## Sr
Measured results
linear thermal expansion coefficient: 23 10⁻⁶/K

## Pb (fcc, 293 K)
Measured results
linear thermal expansion coefficient: 29.3 10⁻⁶/K

## Zr0.97Y0.06O2.03 (polycrystal, tetragonal, 293 to 673 K)
Measured results
linear thermal expansion coefficient: 9.6 10⁻⁶/K

## Si0.8Ge0.2P0.022 (polycrystal, nanostructured, n-type, approximate mean value, heating at 3 K/min, 300 to 1200 K)
Measured results
linear thermal expansion coefficient: 5.9 10⁻⁶/K

## Ge (773 K)
Measured results
linear thermal expansion coefficient: 7 10⁻⁶/K

## Si (cubic, average over temperature)
Measured results
linear thermal expansion coefficient: 3.6 10⁻⁶/K

## SiO2 (quartz, along c, 273 to 773 K)
Measured results
linear thermal expansion coefficient: 12.8 10⁻⁶/K

## U (along b, 90 K)
Measured results
linear thermal expansion coefficient: 2.9 10⁻⁶/K

## Al2O3 (in the basal plane, 273 to 1100 K)
Measured results
linear thermal expansion coefficient: 7.67 10⁻⁶/K

## SiC (β, 100 K)
Measured results
linear thermal expansion coefficient: 0.3 10⁻⁶/K

## ZrS2 (300 to 1273 K)
Measured results
linear thermal expansion coefficient: 11.7 10⁻⁶/K

## BaTi4O9 (293 K)
Measured results
linear thermal expansion coefficient: 7.4 10⁻⁶/K

## ZrO2 (ceramic, tetragonal (Y-TZP), yttria-stabilised)
Measured results
linear thermal expansion coefficient: 10 10⁻⁶/K

## MgAl2O4 (ceramic, spinel, commercial ceramic, nominal composition, density 3.3 g/cm3, 313 to 1073 K)
Measured results
linear thermal expansion coefficient: 8.8 10⁻⁶/K

## Ge (300 K)
Measured results
linear thermal expansion coefficient: 5.5 10⁻⁶/K

## Fe (α, 500 K)
Measured results
linear thermal expansion coefficient: 15 10⁻⁶/K